PbF2 (one of two values, 293 K) | experimental | density 8.24 g/cm³
MgH2 | experimental | density 1.45 g/cm³
Cu6Fe2SnS8 (mawsonite) | experimental | density 4.66 g/cm³
Cr2B3 (orthorhombic) | experimental | density 5.6 g/cm³
BeAlSiO4(OH) (euclase) | experimental | density 3.08 g/cm³
NaAlSiO4 (low carnegieite, triclinic, 293 K) | experimental | density 2.51 g/cm³
MgO (300 K) | experimental | density 3.5761 g/cm³
Mg (hexagonal, 298 K) | experimental | density 1.7364 g/cm³
(KH2PO3)2(H3PO3) (P-1, triclinic) | experimental | density 2 g/cm³
CaMnSiO4 (glaucochroite) | experimental | density 3.407 g/cm³
Na (298 K) | experimental | density 0.954 g/cm³
NaAlSiO4 (carnegieite (triclinic)) | experimental | density 2.51 g/cm³
S (P2, polymeric, monoclinic, crystal density from unit cell) | experimental | density 2.059 g/cm³
GaSb2S3Se (monoclinic, experimental) | experimental | density 5.2 g/cm³
Mn15Si26 (I-42d, tetragonal Mn15Si26 type) | experimental | density 5.159 g/cm³
Na2Si2O5 (amorphous) | experimental | density 2.49 g/cm³
Kr (solid, solidified gas) | experimental | density 3.07 g/cm³
Ag (native silver) | experimental | density 10 g/cm³
SnO2 (P42/mnm, rutile) | experimental | density 6.994 g/cm³
Ta3B4 | experimental | density 13.6 g/cm³
NaB5O8(H2O)5 (triclinic) | experimental | density 1.71 g/cm³
Mn (δ, 1519 K) | experimental | density 6.11 g/cm³
Na (bcc, 293 K) | experimental | density 0.968 g/cm³
Ca5(PO4)3(OH) (hexagonal) | experimental | density 3.155 g/cm³